[measured] PrMo6Se8 (R-3, rhombohedral, hexagonal axes): unit cell = a = 9.47 Å, c = 11.96 Å
[measured] MnP4 (monoclinic 8-layer (8L), 298 K): unit cell = a = 10.513 Å, b = 5.094 Å, c = 21.804 Å
[measured] Zr0.78Mn0.22O1.78 (Fm-3m, cubic fluorite type, metastable limiting solid solution, about 22 mol% MnO): unit cell = a = 5.09 Å
[measured] Ni3Sn4 (powder, Ni3Sn4 type): unit cell = b = 4.08 Å
[measured] Ba3Ho4O9 (R3): unit cell = a = 6.098 Å, c = 25.136 Å
[measured] CaSi (CrB type, Cmcm setting): unit cell = a = 4.59 Å, b = 10.8 Å, c = 3.91 Å
[measured] Al2Si2O5(OH)4 (nacrite): unit cell = a = 8.909 Å, b = 5.146 Å, c = 15.697 Å
[measured] TiO2 (P42/mnm, powder, rutile): unit cell = a = 4.601 Å, c = 2.963 Å
[measured] Nb0.83Ge0.17 (Pm-3n, A15, 83 at% Nb): unit cell = a = 5.179 Å
[measured] Cu2MnGeS4 (orthorhombic): unit cell = c = 6.244 Å
[measured] ErH0.035 (300 K): unit cell = a = 3.564 Å, c = 5.596 Å
[measured] LaB6 (Pm-3m, CaB6 type): unit cell = a = 4.157 Å
[measured] As (hexagonal axes): unit cell = a = 3.76 Å
[measured] TbFe2Si2 (I4/mmm, ThCr2Si2 type): unit cell = a = 3.921 Å, c = 9.953 Å
[measured] Ni71Al21Fe8 (Pm-3m, L1_2, homogenized and aged, 293 K): unit cell = a = 3.571 Å
[measured] AgPb18As25S56 (interliveingite, monoclinic): unit cell = a = 8.409 Å, b = 7.911 Å, c = 70.016 Å
[measured] PtGe (B31): unit cell = a = 5.719 Å, b = 3.697 Å, c = 6.084 Å
[measured] SrNiF4 (BaZnF4 type): unit cell = a = 5.653 Å, b = 14.435 Å, c = 3.935 Å
[measured] W0.90Re0.10 (Im-3m, A2 (bcc)): unit cell = a = 3.157 Å
[measured] Cd2P2Se6 (rhombohedral): unit cell = c = 20.079 Å
[measured] LuFeMgO4 (R-3m, (1,1)-type): unit cell = c = 25.25 Å
[measured] NpBr3(H2O)6 (monoclinic hexahydrate): unit cell = a = 10.041 Å, b = 6.821 Å, c = 8.26 Å
[measured] NbN (P63/mmc, B_i): unit cell = a = 2.959 Å, c = 11.271 Å
[measured] (NH4)2SO4 (orthorhombic): unit cell = a = 5.95 Å, b = 10.56 Å, c = 7.72 Å